Laboratory data

| compound | isomer shift [mm/s], measured |
|---|---|
| KNpO2CO3 (relative to NpO2, for Np, 4.2 K) | -12 |
| Fe4.2Co0.1Ni4.7S8 (pentlandite, centre shift vs Fe, octahedral Fe2+, for Fe, 298 K) | 0.65 |
| Ti0.915Fe0.085 (powder, β, against Co-57 in stainless steel source at 20 C, for Fe, 1173 K) | -0.56 |
| FeTe0.95 (powder, doublet II, relative to Co57 in Pd source, for Fe, 298 K) | 0.29 |
| CsSbF6 (relative to CaSnO3 source, for Sb, 4.2 K) | 2.63 |
| Fe3Fe2Si3O12 (Ia-3d, garnet, relative to Fe; eightfold Fe2+; quenched from 9.7 GPa, 1100 C, for Fe, 298 K) | 1.31 |
| SnF2 (α, relative to CaSnO3, at liquid nitrogen temperature, for Sn) | 3.49 |
| Sm2BaZnO5 (Pnma, powder, relative to alpha-Fe at 300 K; 57Fe-doped, Fe probably at Sm site, for Fe, 298 K) | 0.13 |
| Fe2F5(H2O)7 (relative to iron metal; Fe(II) site, Fe(H2O)6, for Fe, 300 K) | 1.25 |
| Ba0.15La0.85CoO3 (relative to Fe metal; high-energy line, high-spin trivalent site, for Fe, 719 K) | 0.39 |
| SnS (relative to SnO2, for Sn) | 3.5 |
| MnFe2O4 (Fd-3m, spinel, B site, bulk, relative to natural iron, for Fe) | 0.44 |